Values from experiment

[lab-measured] KNbO3 (at 1064 nm, d31, sign uncertain): second-harmonic coefficient = -11.3 pm/V
[lab-measured] RbH2PO4 (at 694.3 nm, d36, measured relative to KDP): second-harmonic coefficient = 0.41 pm/V
[lab-measured] KNbO3 (at 1064 nm, d31): second-harmonic coefficient = -12.8 pm/V
[lab-measured] LiGaSe2 (at 2300 nm, d31): second-harmonic coefficient = 9.9 pm/V
[lab-measured] ZnO (at 1058 nm, hexagonal, class 6mm, d33): second-harmonic coefficient = -5.86 pm/V
[lab-measured] KH2PO4 (at 694.3 nm, orthorhombic, d15, phase below -150 C): second-harmonic coefficient = 0.57 pm/V
[lab-measured] GaP (d14): second-harmonic coefficient = 80 pm/V
[lab-measured] LiNbO3 (d22): second-harmonic coefficient = 2.1 pm/V
[lab-measured] LiNbO3 (at 852 nm, d33, MgO-doped): second-harmonic coefficient = 28.4 pm/V
[lab-measured] ZnO (at 1058 nm, hexagonal, class 6mm, d31): second-harmonic coefficient = 1.76 pm/V
[lab-measured] NH4H2PO4 (at 694.3 nm, d36): second-harmonic coefficient = 0.56 pm/V
[lab-measured] KNbO3 (at 1064 nm, d32, sign disputed): second-harmonic coefficient = 12.9 pm/V
[lab-measured] ZnGeP2 (d36, for mid-infrared use): second-harmonic coefficient = 75 pm/V
[lab-measured] LiNbO3 (at 1064 nm, d33): second-harmonic coefficient = -30 pm/V
[lab-measured] LiNbO3 (d31): second-harmonic coefficient = 4.35 pm/V
[lab-measured] CuI (F-43m, at 1064 nm, zincblende, d14): second-harmonic coefficient = -5.02 pm/V